Another example is Cd₃In₂Te₆, with a band gap of 1.16 eV. The band gap in Hg₃Te₂I₂ amounts to approximately 1.93 eV.